Experimental results

MgAl2O4 (298 K) | measured | Vickers hardness 14.5 GPa
SiC (ceramic, 6H, hot-pressed SiC-N grade, minor sintering additives, about 0.6 wt% O, 298 K) | measured | Vickers hardness 21.9 GPa
SiO2 (amorphous) | measured | Vickers hardness 6.2 GPa
ZrC (ceramic, HV1.0, 98% dense, some residual carbon) | measured | Vickers hardness 17.9 GPa
GaAs ((100) face, doped) | measured | Vickers hardness 7 GPa
Si3N4 (ceramic, β, hot-pressed, 293 K) | measured | Vickers hardness 18 GPa
Al1.703O2.109N0.297 (ceramic, spinel-type AlON, 29.7 mol% AlN in Al2O3) | measured | Vickers hardness 16.2 GPa
Cu3SbSe4 | measured | Vickers hardness 0.65 GPa
TiO2 (film, atmospheric plasma-sprayed coating, lamellar) | measured | Vickers hardness 10.31 GPa
BN (cubic, approximate, load 0.25-1.5 N) | measured | Vickers hardness 46 GPa
BN (polycrystal, cubic, coarse-grained end of grain-size series) | measured | Vickers hardness 40 GPa
Ga2Se3 (α) | measured | Vickers hardness 3.57 GPa
TaC (ceramic) | measured | Vickers hardness 17 GPa
TiB2 (ceramic, hot-pressed at 1800 C, >97% dense, 9.8 N load, 1173 K) | measured | Vickers hardness 8.5 GPa
V (Im-3m, bcc) | measured | Vickers hardness 0.628 GPa
TiN (film, 5 um sputter ion plated coating on tool steel) | measured | Vickers hardness 33 GPa